According to lab measurements, Sr0.7Nd0.3Fe11.7Co0.3O19 (P63/mmc, powder, magnetoplumbite, 2b site, for Fe, 298 K) has a hyperfine field of 40.9 T.

In the laboratory, TmFe4B (6i site, for Fe, 77 K) shows a hyperfine field of 18.1 T.

In the laboratory, Fe2O3 (γ (maghemite), A-site Fe3+, for Fe, 298 K) shows a hyperfine field of 50 T.

According to lab measurements, Fe0.72Al0.18Si0.1 (powder, bcc disordered, mean of distribution, mechanically alloyed 36 h, nanocrystalline, for Fe) has a hyperfine field of 25.9 T.

According to lab measurements, YFeO3 (powder, orthorhombic perovskite, octahedral site, for Fe, 77 K) has a hyperfine field of 55.2 T.

According to lab measurements, MnBi (low-temperature phase (LTP), for Bi) has a hyperfine field of 180 T.

In the laboratory, NiFe2O4 (polycrystal, approximate, broad lines, sites not resolved, for Fe, 298 K) shows a hyperfine field of 51 T.

In the laboratory, Fe2.91Sn0.09O4 (powder, spinel, octahedral B0 site, 55 nm particles, for Fe, 300 K) shows a hyperfine field of 47.6 T.

According to lab measurements, Co (dilute Fe impurity in Co host, for Fe) has a hyperfine field of 32.9 T.

In the laboratory, FeOOH (goethite, for Fe, 295 K) shows a hyperfine field of 38 T.

In the laboratory, CoFe2O4 (Fd-3m, spinel, A site, approximate, for Fe, 300 K) shows a hyperfine field of 50 T.

According to lab measurements, Fe0.65Ni0.35 (average field, invar alloy, for Fe, 30 K) has a hyperfine field of 31 T.